In the laboratory, Al (commercially pure, 298 K) shows a resistivity of 2.9 μΩ cm.
According to lab measurements, Mo has a resistivity of 5.2 μΩ cm.